composition & method & bond length [Å] \\
\hline
BeO (for Be-O) & experiment & 1.65 \\
Ni (Fm-3m, fcc, for Ni-Ni, 298 K) & experiment & 2.49 \\
HNaBeSi3O8 (Pnma, epididymite, shortest of several, for Na-O) & experiment & 2.442 \\
PdAl2Cl8 (P21/c, for Pd-Cl) & experiment & 2.313 \\
Ca4Al2(OH)12SO4(H2O)6 (R-3, Ca-OH, three shortest, for Ca-O) & experiment & 2.36 \\
NiPS3 (one of three inequivalent bond pairs in MS6 octahedron, for Ni-S) & experiment & 2.462 \\
Na (Im-3m, bcc, for Na-Na, 293 K) & experiment & 3.714 \\
MgSiO3 (Pnma, perovskite, for Si-O, 300 K) & experiment & 1.79 \\
YBa2Cu3O7 (Y-O(3), for Y-O) & experiment & 2.42 \\
Fe2Mo3O8 (P63mc, kamiokite, mean, tetrahedral Fe site, for Fe-O) & experiment & 1.993 \\
MgSe (for Mg-Se) & experiment & 2.72 \\
NaV2O5 (V1-O4' bond, for V-O) & experiment & 2.01 \\
LiBH4 (Pnma, orthorhombic Pnma, shortest Li-B contact, for Li-B, 225 K) & experiment & 2.37 \\
N2O5 (P63/mmc, within NO3- ion, for N-O) & experiment & 1.243 \\
HgI2 (P42/nmc, tetragonal, for Hg-I) & experiment & 2.786 \\
KFeF3 (cubic, approximate, for Fe-F) & experiment & 2.06 \\
V2O5 (shorter V-O_II bond, for V-O) & experiment & 1.88 \\
Eu4B4O11F2 (C2/c, average within BO3 groups, for B-O) & experiment & 1.379 \\
NaCa2Al4(CO3)4(OH)8Cl (P4/nmm, tunisite, shorter of two C-O distances, for C-O) & experiment & 1.269 \\
La0.7Ba0.3MnO3 (R-3c, polycrystal, rhombohedral perovskite, mean Mn-O distance, for Mn-O) & experiment & 1.959 \\
ZrF4 (C2/c, monoclinic, average, for Zr-F) & experiment & 2.1 \\
KMg3(Si3Al)O10F2 (1M mica, mean of inner K-O bonds, for K-O) & experiment & 3.006 \\
LiNbO3 (R3c, shorter of two Nb-O distances, for Nb-O) & experiment & 1.889 \\
CaMgSi2O6 (C2/c, diopside, Si-O(1) bond, for Si-O) & experiment & 1.6 \\